| composition | work function [eV], measured |
|---|---|
| Mn (approximate, surface state affects value) | 3.95 |
| Tl (polycrystal, β, 533 K) | 3.78 |
| Ba (mean of several measurements) | 2.29 |
| Cu (surface before alkali metal deposition) | 4.8 |
| V | 4.4 |
| Ag ((111) face, fcc) | 4.75 |
| Gd | 3.2 |
| Re (Richardson work function) | 4.85 |